Reported measurements

InN (298 K) by measurement -> density 6.9 g/cm³
CaMgSiO4 (monticellite) by measurement -> density 3 g/cm³
PSBr3 by measurement -> density 2.9 g/cm³
Te (tellurium, calculated from unit cell) by measurement -> density 6.2 g/cm³
Pr (P63/mmc, hcp (A3), 293 K) by measurement -> density 6.8 g/cm³
NaNO3 (R-3c, nitratine, calcite structure, calculated from X-ray cell) by measurement -> density 2.3 g/cm³
TiC by measurement -> density 5 g/cm³
Ca2MgAl2BSi4O15(OH) (magnesioaxinite, natural mineral) by measurement -> density 3.2 g/cm³
EuPr2Se4 (I-43d, Th3P4 type) by measurement -> density 6.8 g/cm³
KGaGeSe4 (monoclinic, calculated from X-ray cell) by measurement -> density 4.1 g/cm³
ScB2 (hexagonal, theoretical density) by measurement -> density 3.7 g/cm³
MoB (tetragonal) by measurement -> density 8.8 g/cm³
InN (P63mc, wurtzite) by measurement -> density 6.9 g/cm³
Si3N4 (P63/m, β) by measurement -> density 3.2 g/cm³
NaAlH4 by measurement -> density 1.3 g/cm³
MgPo (P63/mmc, NiAs type, calculated from lattice parameters) by measurement -> density 6.7 g/cm³